Reported measurements

## CoSb (hexagonal)
Experimental results
melting point: 1202 °C

## Bi2Te3 (tetradymite)
Experimental results
melting point: 585 °C

## AgCl
Experimental results
melting point: 457.5 °C

## In (face-centred tetragonal)
Experimental results
melting point: 156 °C

## ZnCl2
Experimental results
melting point: 317 °C

## CrMnFeCoNi (fcc)
Experimental results
melting point: 1284 °C

## AsCl5 (partial decomposition on melting)
Experimental results
melting point: -50 °C

## Cs3BiCl6 (congruent)
Experimental results
melting point: 670 °C

## CsBrO3 (hexagonal)
Experimental results
melting point: 420 °C

## Mg23Th6
Experimental results
melting point: 772 °C

## Be (P63/mmc, hexagonal close-packed)
Experimental results
melting point: 1285 °C

## Ba2TiO4 (approximate)
Experimental results
melting point: 1860 °C

## Ta
Experimental results
melting point: 2996 °C

## EuI2 (Pbca, orthorhombic)
Experimental results
melting point: 541 °C

## Cu4Ge3Se5
Experimental results
melting point: 615 °C

## Xe (solid, triple point)
Experimental results
melting point: -111.76 °C